By experiment, one obtains for Be (P63/mmc, hcp, in the basal plane, 273 K) a resistivity of 3.1 μΩ cm.

Measurements on Fe0.923Si0.077 (nominal 4 wt% Si, 293 K) yield a resistivity of 62 μΩ cm.

By experiment, one obtains for C (graphite, 293 K) a resistivity of 1400 μΩ cm.

Measurements on Th (Fm-3m, fcc) yield a resistivity of 14 μΩ cm.

By experiment, one obtains for Rb (ideal resistivity, residual subtracted, 273 K) a resistivity of 11 μΩ cm.

Measurements on Ag0.899Pd0.101 (100 K) yield a resistivity of 4.7 μΩ cm.

By experiment, one obtains for Li (293 K) a resistivity of 8.6 μΩ cm.

By experiment, one obtains for Zr3Al (293 K) a resistivity of 93 μΩ cm.